Laboratory data

composition & method & magnetic order \\
\hline
CuFe0.99Ga0.01O2 (collinear up-up-down-down CM4 phase, 4.4 K) & experiment & antiferromagnetic \\
SmZn (Pm-3m, CsCl type) & experiment & ferromagnetic \\
GdBa2Cu3O7 (Gd sublattice, slightly oxygen-deficient) & experiment & antiferromagnetic \\
CeMn2Si2 (Mn sublattice) & experiment & antiferromagnetic \\